Laboratory data

InP ((110) face, n-type, chemically etched surface, ideality factor 2.1, with Cr, 80 K) by measurement -> Schottky barrier for electrons 0.21 eV
ZnO ((000-1) face, O-polar, ideality factor 1.03, with Pd) by measurement -> Schottky barrier for electrons 0.83 eV
GaAs (Ti-Pt-Au MESFET gate, ideality factor 1.1, with Ti) by measurement -> Schottky barrier for electrons 0.78 eV
Si (n-type, typical value, with Al) by measurement -> Schottky barrier for electrons 0.7 eV